Measured properties

compound, source, bond length [Å]
"VO2 (metallic (M) phase, metallic phase, for V-O, 350 K)", experimental, 1.9
"CoSiO3 (orthopyroxene, mean of tetrahedron, site SiA, for Si-O)", experimental, 1.6